Experimental results

Measurements on Fe (α, along [111]) yield a shear modulus of 59.82 GPa.
Measurements on TiN (polycrystal, 298 K) yield a shear modulus of 210 GPa.